{"formula": "CrI2 (298 K)", "source": "measured", "density [g/cm³]": 5.1}
{"formula": "K3Co(CN)6", "source": "measured", "density [g/cm³]": 1.9}
{"formula": "TlCl", "source": "measured", "density [g/cm³]": 7}
{"formula": "TiO1.15 (cubic, macroscopic density, quenched from 1000 C, vacancy-containing, 298 K)", "source": "measured", "density [g/cm³]": 4.9}
{"formula": "As (R-3m, rhombohedral)", "source": "measured", "density [g/cm³]": 5.7}
{"formula": "Ca5(PO4)3F (apatite, natural gem, specific gravity, 298 K)", "source": "measured", "density [g/cm³]": 3.2}
{"formula": "KClO3 (monoclinic, given as specific gravity)", "source": "measured", "density [g/cm³]": 2.3}
{"formula": "Na (given as specific gravity)", "source": "measured", "density [g/cm³]": 0.97}
{"formula": "Na (bcc)", "source": "measured", "density [g/cm³]": 0.97}
{"formula": "MgCl2(H2O)6 (85 K)", "source": "measured", "density [g/cm³]": 1.6}
{"formula": "Cu (cubic, 293 K)", "source": "measured", "density [g/cm³]": 8.9}
{"formula": "Ca2H(PO4)(SO4)(H2O)4 (ardealite)", "source": "measured", "density [g/cm³]": 2.3}
{"formula": "Al2SiO5 (Pnnm, andalusite, 298 K)", "source": "measured", "density [g/cm³]": 3.1}
{"formula": "SiO2 (film, hexagonal tridymite, polycrystalline thermal oxide, X-ray density)", "source": "measured", "density [g/cm³]": 2.3}
{"formula": "FeSO4 (orthorhombic, 298 K)", "source": "measured", "density [g/cm³]": 3.6}
{"formula": "CaO (Fm-3m, B1)", "source": "measured", "density [g/cm³]": 3.4}